NiFe2O4 (cubic, K1, 298 K) was studied experimentally, and its magnetic anisotropy constant equals -0.007 MJ/m³.
Ni0.20Fe2.80O4 (90 K) was studied experimentally, and its magnetic anisotropy constant equals 0.0123 MJ/m³.
As measured, YCo5 (total uniaxial anisotropy energy, 298 K) is found to have a magnetic anisotropy constant of 5.8 MJ/m³.
YCo5 (hexagonal, uniaxial Ku1, 298 K) was studied experimentally, and its magnetic anisotropy constant equals 5.7 MJ/m³.